Laboratory data

Researchers measured Cu (fcc, ideal (bulk) value) and found that its resistivity is 1.7 μΩ cm.

When W (Im-3m, bcc, limit for highest purity, annealed, 273 K) is measured, the resistivity is 4.9 μΩ cm.

When Au0.35Pd0.65 (nominal 50 wt% Pd alloy) is measured, the resistivity is 28 μΩ cm.

When Cu0.735Ni0.265 (polycrystal, annealed strip, 293 K) is measured, the resistivity is 30.56 μΩ cm.

Researchers measured Fe (ingot iron, 99.8% Fe) and found that its resistivity is 10 μΩ cm.

When NiTi (martensite) is measured, the resistivity is 75 μΩ cm.

When Na (300 K) is measured, the resistivity is 4.93 μΩ cm.

Researchers measured Ag (printed as conductivity, 298 K) and found that its resistivity is 1.47 μΩ cm.

When TaB2 is measured, the resistivity is 41.4 μΩ cm.

When Cu0.925Au0.075 (273 K) is measured, the resistivity is 5.15 μΩ cm.

When TiSi2 (film, co-evaporated, annealed at ≤1000 C) is measured, the resistivity is 21 μΩ cm.

Researchers measured Mn (P4132, β, 273 K) and found that its resistivity is 91 μΩ cm.